Reported measurements

composition & method & work function [eV] \\
\hline
Cu2O & experiment & 5 \\
Pd (face-centered cubic) & experiment & 5.12 \\
CuGaSe2 (film, p-type polycrystalline film, UHV-clean, in the dark, average over surface) & experiment & 5.53 \\
Mo ((111) face) & experiment & 4.15 \\
Pt (film, polycrystalline) & experiment & 5.64 \\
Ga & experiment & 4.19 \\
RuO2 (film, polycrystalline thin film) & experiment & 5.2 \\
ZrB2 (1700 to 1900 K) & experiment & 3.67 \\
Ta & experiment & 4.3 \\
C (film, graphene, quasi-free-standing trilayer on SiC, hydrogen-intercalated) & experiment & 4.63 \\
Bi & experiment & 4.17 \\
Pt ((201) face) & experiment & 5.1 \\